Values from experiment

[experimental] Si: zone-centre TO phonon = 517 cm⁻¹
[experimental] InAs (table mostly at 300 K): zone-centre TO phonon = 218 cm⁻¹
[experimental] SrSe: zone-centre TO phonon = 141 cm⁻¹
[experimental] LiCl (Fm-3m, film, NaCl structure, 90 K): zone-centre TO phonon = 217.5 cm⁻¹
[experimental] ZnO (carriers below 1e16 cm-3, 298 K): zone-centre TO phonon = 414 cm⁻¹
[experimental] LiF (main oscillator of two-oscillator fit, 295 K): zone-centre TO phonon = 306 cm⁻¹
[experimental] Cd0.2Zn0.8Te (main mode of mixed crystal, 293 K): zone-centre TO phonon = 173 cm⁻¹
[experimental] In0.38Ga0.62As (F-43m, film, zincblende, GaAs-type mode, 298 K): zone-centre TO phonon = 257 cm⁻¹